Measured properties

By experiment, one obtains for BaFe12O19 (hexagonal, 298 K) a unit cell of a = 5.89 Å. Measurements on SrZr0.98Er0.01Yb0.01O2.99 (ceramic, orthorhombic perovskite) yield a unit cell of a = 5.817 Å, b = 8.205 Å, c = 5.797 Å. By experiment, one obtains for Fe2AlB2 (Mn2AlB2 type) a unit cell of c = 2.87 Å. By experiment, one obtains for La0.42Nd0.08Ca0.5MnO3 (polycrystal) a unit cell of a = 5.41 Å, b = 7.637 Å, c = 5.426 Å.